Laboratory data

Measurements on TaSi2 (P6222, hexagonal) yield a unit cell of a = 4.78 Å, c = 6.57 Å.

By experiment, one obtains for Na3PS4 (P-421c, tetragonal) a unit cell of a = 6.95 Å, c = 7.08 Å.

By experiment, one obtains for Cu0.5NdTe2 (orthorhombic) a unit cell of a = 7.61 Å, b = 8.39 Å.

Measurements on MgNd (Pm-3m, CsCl type) yield a unit cell of a = 3.88 Å.

Measurements on K(Cr0.5Na0.5)F3 (ordered perovskite, (NH4)3FeF6 type) yield a unit cell of a = 8.27 Å.

By experiment, one obtains for KFeF4 (orthorhombic, 298 K) a unit cell of a = 7.6 Å.

Measurements on K2VF3O2 yield a unit cell of a = 7.38 Å, b = 5.65 Å, c = 11.43 Å.

Measurements on CaTl (Pm-3m, CsCl type) yield a unit cell of a = 3.86 Å.